Laboratory data

## Se (at 1150 nm, trigonal, in the basal plane, 296 K)
Experimental results
refractive index: 2.737

## SiC (at 589 nm, α, greatest principal value)
Experimental results
refractive index: 2.69

## Al3(OH)3(PO4)2(H2O)5 (at 589 nm, wavellite, varies between samples, least principal value)
Experimental results
refractive index: 1.525

## SrAl12O19 (at 589 nm, in the basal plane)
Experimental results
refractive index: 1.702

## MgSO4(H2O)7 (at 590 nm, epsom salt, greatest principal value)
Experimental results
refractive index: 1.461

## (MgSO4)2(Mg2B2O5)2(H2O)9 (at 589 nm, sulfoborite, mean index)
Experimental results
refractive index: 1.54

## SiC (at 496 nm, in the basal plane)
Experimental results
refractive index: 2.68

## CaCO3 (powder, typical pigment, single average value)
Experimental results
refractive index: 1.58

## GaAs
Experimental results
refractive index: 3.32

## Ca(UO2)2(VO4)2(H2O)4 (at 589 nm, least principal value)
Experimental results
refractive index: 1.67

## NaH2PO4(H2O)1 (at 671 nm, least principal value)
Experimental results
refractive index: 1.4527

## K2CrO4 (at 589 nm, tarapacaite)
Experimental results
refractive index: 1.722

## Al2SiO5 (at 589 nm, kyanite, natural, 0.30% Fe2O3, greatest principal value)
Experimental results
refractive index: 1.7285

## Mn7Zn4(AsO4)2(SiO4)2(OH)8 (Cmce, at 589 nm, kolicite, greatest principal value)
Experimental results
refractive index: 1.79

## Ca2Mn7Si10O28(OH)2(H2O)5 (P-1, at 589 nm, inesite, middle principal value)
Experimental results
refractive index: 1.639

## Al2Be3Si6O18 (at 589 nm, beryl, morganite)
Experimental results
refractive index: 1.58

## K2B4O5(OH)4(H2O)2 (at 589 nm, greatest principal value)
Experimental results
refractive index: 1.478

## CuFe2(PO4)2(OH)2 (P21/c, at 598 nm, hentschelite, middle principal value)
Experimental results
refractive index: 1.848

## Al2Si2O5(OH)4 (kaolinite, mean of principal indices)
Experimental results
refractive index: 1.56

## LiTaO3 (R3c, at 4000 nm, along c, 298 K)
Experimental results
refractive index: 2.0377

## ZnS (F-43m, at 632.8 nm, sphalerite)
Experimental results
refractive index: 2.354

## ZnSe (at 60 nm)
Experimental results
refractive index: 0.84

## Ca2Al4Si12O32(H2O)10 (P21/m, at 589 nm, goosecreekite, middle principal value)
Experimental results
refractive index: 1.498

## TaSi2 (P6222, at 1549.8 nm, C40, along c)
Experimental results
refractive index: 2.35

## CaCO3 (Pnma, at 480 nm, aragonite, middle principal value, 291 K)
Experimental results
refractive index: 1.691

## FeCO3 (at 589 nm, trigonal, along c, 298 K)
Experimental results
refractive index: 1.633

## Mg2SiO4 (Pnma, at 589 nm, forsterite, greatest principal value)
Experimental results
refractive index: 1.67

## Al2O3 (at 4000 nm, sapphire, along c)
Experimental results
refractive index: 1.667

## SiO2 (at 589 nm, quartz (citrine), in the basal plane)
Experimental results
refractive index: 1.544

## NaI (Tl-doped)
Experimental results
refractive index: 1.8

## NbSi2 (P6222, at 400 nm, C40, along c)
Experimental results
refractive index: 2.553

## Na2B(OH)4Cl (P4/nmm, at 589 nm, teepleite, along c)
Experimental results
refractive index: 1.503